Reported measurements

MnVO3 (triclinic ilmenite, phase I) | measured | Curie temperature 70 K